Q: What magnetic anisotropy constant has been measured for Gd22Tb4Fe74 (amorphous, film, perpendicular anisotropy of film)?
A: 0.04 MJ/m³.